Experiment gives Pd (step (kink) sites of stepped Pd(s)[8(100)x(110)] vicinal surface, initial heat, for Xe) a heat of adsorption of 42.6 kJ/mol.